Researchers measured Fe (purified, 0.05% impurity) and found that its resistivity is 9.7 μΩ cm.
Researchers measured Ag0.4Pd0.6 (293 K) and found that its resistivity is 41.7 μΩ cm.
When Ni (purity above 99.5%, annealed 850-950 C, air cooled) is measured, the resistivity is 7 μΩ cm.
When YBa2Cu3O7 (film, approximate, mixed a- and c-axis textured film on (100) SrTiO3, 100 K) is measured, the resistivity is 200 μΩ cm.
Researchers measured Rh (Fm-3m, fcc, limit for highest purity, annealed, 273 K) and found that its resistivity is 4.3 μΩ cm.
When Fe (293 K) is measured, the resistivity is 10.7 μΩ cm.
Researchers measured Cu0.6831Ni0.3169 (300 K) and found that its resistivity is 36.76 μΩ cm.
When TbB4 (300 K) is measured, the resistivity is 32 μΩ cm.
Researchers measured Cu0.8Ni0.2 (as received, 295 K) and found that its resistivity is 26 μΩ cm.
Researchers measured Pt0.826Rh0.174 (10 wt% Rh alloy, 293 K) and found that its resistivity is 19 μΩ cm.
When NiB (298 K) is measured, the resistivity is 50 μΩ cm.
Researchers measured Sc (293 K) and found that its resistivity is 61.1 μΩ cm.